Values from experiment

- Al(OH)3 (gibbsite, monoclinic): monoclinic angle β (measured) 94.57 °